Measured properties

As measured, Si3N4 (amorphous, at 619.9 nm, noncrystalline) is found to have a reflectance of 11 %.
MoTe2 (at 517 nm, 2H) was studied experimentally, and its reflectance equals 44 %.
NiS (at 546 nm, millerite, along c) was studied experimentally, and its reflectance equals 56.2 %.
As measured, PbTe (at 586 nm, altaite, natural mineral, mean of many grains) is found to have a reflectance of 62.8 %.
Cu2FeSn3S8 (rhodostannite, rounded value) was studied experimentally, and its reflectance equals 28 %.
Pd4Sb3 (at 589 nm, ungavaite, R2, in air) was studied experimentally, and its reflectance equals 58.3 %.
Cu2FeSnS4 (at 589 nm, stannite, in air, along c) was studied experimentally, and its reflectance equals 27.7 %.
Al (film, at 1000 nm) was studied experimentally, and its reflectance equals 94 %.
InP (at 826.6 nm, calculated from measured dielectric function) was studied experimentally, and its reflectance equals 30.5 %.
As measured, Cu7Te5 (at 400 nm, rickardite, R2 polarisation) is found to have a reflectance of 37.4 %.
As measured, TlAsS2 (P21/c, at 400 nm, lorandite, R2, maximum of anisotropic pair) is found to have a reflectance of 30.6 %.
MnO (at 550 nm, manganosite) was studied experimentally, and its reflectance equals 14.4 %.
Au (film, at 9000 nm, electrolytically deposited) was studied experimentally, and its reflectance equals 98 %.
GaSb (at 206.6 nm, derived from measured dielectric function) was studied experimentally, and its reflectance equals 61 %.
AlAg2 (at 406 nm) was studied experimentally, and its reflectance equals 69.2 %.
Pb22Sb26S61 (at 589 nm, launayite, R2, polished section) was studied experimentally, and its reflectance equals 36.2 %.
As measured, Pt (film, at 600 nm, electrolytically deposited) is found to have a reflectance of 64.2 %.
Cu3SbS4 (famatinite, white light, natural mineral, mean value) was studied experimentally, and its reflectance equals 26.9 %.
Mg (at 8000 nm, polished, near-normal incidence) was studied experimentally, and its reflectance equals 93 %.
As measured, Ni (at 516.6 nm) is found to have a reflectance of 59 %.
As measured, Al (at 650 nm, polished surface, 293 K) is found to have a reflectance of 90.5 %.
Fe (at 1060 nm, listed for 0.9-1.1 um band) was studied experimentally, and its reflectance equals 65 %.
Pb5Sn3Sb2S14 (P-1, at 400 nm, franckeite, R2, higher of two polarisations) was studied experimentally, and its reflectance equals 42 %.
As measured, Pt (film, at 9000 nm, electrolytically deposited, normal incidence) is found to have a reflectance of 95.4 %.
Au (film, at 400 nm, freshly evaporated mirror coating) was studied experimentally, and its reflectance equals 38.7 %.
As measured, HgS (at 700 nm, cinnabar, minimum) is found to have a reflectance of 26 %.
Pd14Ag2Te9 (I4/m, at 470 nm, lukkulaisvaaraite, R2, higher of two polarisations) was studied experimentally, and its reflectance equals 48.3 %.
PbTeCl2 (at 640 nm, kolarite, R1, minimum) was studied experimentally, and its reflectance equals 28.6 %.
PbCu4FeBiS6 (at 657 nm, miharaite, R2 of anisotropic section) was studied experimentally, and its reflectance equals 34.2 %.
As measured, AgAsS2 (R-3, at 580 nm, trechmannite, R2, lower of two polarised reflectances) is found to have a reflectance of 22.1 %.
As measured, FeCr2O4 (chromite, white-light average, not a single wavelength) is found to have a reflectance of 12.5 %.
PbS (Fm-3m, galena, visible light, polished section) was studied experimentally, and its reflectance equals 43 %.